Measured properties

Experiments find that AlSb (longitudinal, 298 K) has an electron mass of 1 m_e.

Experiment gives Si (300 K) an electron mass of 1 m_e.

Experiment gives Ge (band curvature mass, one valley, transverse, 298 K) an electron mass of 0.0815 m_e.

Experiments find that InGaZnO4 (amorphous, film, high-quality film, Drude analysis) has an electron mass of 0.33 m_e.

Experiments find that AlSb (F-43m, zincblende) has an electron mass of 0.39 m_e.

Experiments find that GaAs (n-type, stated as mass for photoconductivity) has an electron mass of 0.068 m_e.

Experiment gives GaAs (F-43m, zincblende, Gamma valley) an electron mass of 0.063 m_e.

Experiment gives PbTe (density-of-states mass, derived from measured band masses) an electron mass of 0.1 m_e.

Experiments find that CdS (hexagonal (C6v)) has an electron mass of 0.2 m_e.

Experiment gives GaSb (F-43m, zincblende, Gamma minimum, 2 K) an electron mass of 0.039 m_e.

Experiment gives GaAs (300 K) an electron mass of 0.07 m_e.

Experiments find that Pb0.96Mn0.04Te (Fm-3m, 5e+19 carriers per cm³, NaCl type, conductivity mass, n-type) has an electron mass of 0.097 m_e.

Experiment gives Pb0.992Ge0.008Te (film, rhombohedral, cyclotron mass, oblique L valleys, B parallel c, spin up-up transition, n-type, 2 K) an electron mass of 0.057 m_e.

Experiments find that InSb (band edge, 0 K) has an electron mass of 0.014 m_e.

Experiments find that PbTe (Fm-3m, rock salt, longitudinal, 77 K) has an electron mass of 0.22 m_e.

Experiment gives Ga0.94Al0.06As (polycrystal, 1.6e+18 carriers per cm³, n-type, 300 K) an electron mass of 0.074 m_e.

Experiments find that Si (diamond, density-of-states, 4 K) has an electron mass of 1 m_e.

Experiments find that In0.53Ga0.47As (band edge, bulk) has an electron mass of 0.041 m_e.

Experiments find that InP (F-43m, zincblende) has an electron mass of 0.0795 m_e.

Experiment gives GaSb (Gamma minimum, band edge, extrapolated to zero photon energy) an electron mass of 0.039 m_e.

Experiment gives CdSe (average over directions if wurtzite) an electron mass of 0.112 m_e.

Experiment gives InAs (conduction band minimum at k=0) an electron mass of 0.022 m_e.

Experiment gives GaP (300 K) an electron mass of 0.5 m_e.

Experiment gives (Cd0.7Zn0.3)3As2 (1.8e+18 carriers per cm³, cyclotron mass at Fermi level, zero-field value, degenerate n-type) an electron mass of 0.044 m_e.